It takes around 0.5 eV to lift an electron across the gap of platinum diarsenide (PtAs2).

EuPt4Ge12 is a metallic conductor, and has no gap.